compound, source, magnetic order
NpBe13, experimental, antiferromagnetic
CuSO4 (CuSO4 type), experimental, antiferromagnetic
"Eu0.95Fe4Sb12 (polycrystal, filled skutterudite)", experimental, ferrimagnetic
"Li2Fe(SO4)2 (P21/c, powder, marinite)", experimental, antiferromagnetic
Sr7Fe10O22 (perovskite-like), experimental, antiferromagnetic
"CoF3 (distorted ReO3 type, G type)", experimental, antiferromagnetic
"Fe83P11C6 (amorphous, liquid-quenched alloy, ferromagnetic at room temperature)", experimental, ferromagnetic
Ag2NiFeF7, experimental, ferrimagnetic
"BiFeO3 (G-type with long-range incommensurate cycloid, 62 nm wavelength)", experimental, antiferromagnetic
"GdMnO3 (canted, weakly ferromagnetic)", experimental, antiferromagnetic
"UAs (Fm-3m, rock-salt, double-k)", experimental, antiferromagnetic
"FeCo (Pm-3m, B2)", experimental, ferromagnetic